Measured properties

Experiments find that Cr2B has a melting point of 1890 °C.

Experiment gives Gd a melting point of 1330 °C.

Experiments find that PbSO4PbO has a melting point of 977 °C.

Experiment gives CdS a melting point of 1480 °C.

Experiment gives Se (gray) a melting point of 221 °C.

Experiments find that MnSi2 (incongruent) has a melting point of 1150 °C.

Experiments find that Bi (rounded to nearest 10 C) has a melting point of 270 °C.

Experiment gives CsIBr2 (orthorhombic) a melting point of 248 °C.

Experiment gives NaClO3 (P213, G0_3) a melting point of 255 °C.

Experiments find that CaSiO3 (wollastonite transforms to pseudowollastonite before melting) has a melting point of 1540 °C.

Experiment gives TiO (cubic) a melting point of 1770 °C.

Experiments find that TiB2 (bulk) has a melting point of 3225 °C.

Experiment gives Ta2C (Mo2C type) a melting point of 3300 °C.

Experiments find that Sb has a melting point of 635 °C.

Experiment gives Nb3Ge (incongruent, peritectic decomposition) a melting point of 1970 °C.

Experiments find that Sb (rhombohedral) has a melting point of 630.7 °C.

Experiment gives ZnF2 (P42/mnm, rutile) a melting point of 947 °C.

Experiment gives Na2S(H2O)5.5 a melting point of 98 °C.

Experiment gives CeO2 a melting point of 2500 °C.

Experiments find that FeCr2O4 has a melting point of 2180 °C.

Experiment gives Ni2B a melting point of 1100 °C.

Experiment gives NiS2 (Pa-3, vaesite, incongruent, syntectic melting to two liquids) a melting point of 1007 °C.

Experiment gives LaC2 a melting point of 2500 °C.

Experiments find that K4Gd2(SO4)5 (congruent) has a melting point of 1080 °C.

Experiments find that SiH3I has a melting point of -57 °C.

Experiments find that NbB2 has a melting point of 3036 °C.

Experiment gives MgO (periclase, approximate) a melting point of 2800 °C.

Experiments find that LiTm(SO4)2 (incongruent) has a melting point of 608 °C.

Experiment gives HSO3F a melting point of -89 °C.

Experiment gives Mn3La2(NO3)12(H2O)24 (R-3, incongruent, transition to lower hydrate) a melting point of 87.2 °C.

Experiment gives S4N2 a melting point of 25 °C.

Experiment gives LiNbO3 (trigonal, distorted ilmenite type) a melting point of 1240 °C.